- LaNiSi2 (CeNiSi2 type): unit cell (measured) a = 4.193 Å, b = 16.581 Å, c = 4.073 Å
- Ag2HgI4 (α, B3 type): unit cell (measured) a = 6.383 Å
- As2S3 (monoclinic): unit cell (measured) a = 11.48 Å, b = 9.58 Å, c = 4.26 Å
- KFe11O17 (P63/mmc, β-alumina type, 298 K): unit cell (measured) a = 5.932 Å, c = 23.73 Å
- ZrSi2 (orthorhombic): unit cell (measured) a = 3.696 Å
- ZrB (fcc): unit cell (measured) a = 4.65 Å
- Ti2SC (MAX phase): unit cell (measured) a = 3.21 Å, c = 11.22 Å
- NiAsS (cubic, same type as NiSbS): unit cell (measured) a = 5.691 Å